composition & method & thermal conductivity [W/(m K)] \\
\hline
Rh (200 K) & experiment & 160 \\
Ni (293 K) & experiment & 90.01 \\
ZnO & experiment & 72 \\
V (1500 K) & experiment & 45.5 \\
YAlO3 (along b, 298 K) & experiment & 10 \\
U (77 K) & experiment & 21 \\
Se (undoped, 298 K) & experiment & 2 \\
Ag (300 K) & experiment & 422 \\
Na (at either 0 C or 20 C, 273 to 293 K) & experiment & 138 \\
Bi0.975Cu0.975SeO (total, Bi/Cu dual vacancies, 300 K) & experiment & 0.63 \\
S (rhombic, room temperature or 0-100 C mean) & experiment & 0.293 \\
SiC (ceramic) & experiment & 110 \\
Cd (along c, 293 K) & experiment & 83.3 \\
W (573 K) & experiment & 142 \\
Sn (white, 400 K) & experiment & 62 \\
Ar (solid, 10 K) & experiment & 5.6 \\